- Si3N4 (whisker): density (measured) 3186 kg/m³
- Cr (1200 K): density (measured) 6945 kg/m³
- Cr (standard conditions): density (measured) 7150 kg/m³
- PbSe (Fm-3m, halite): density (measured) 8275 kg/m³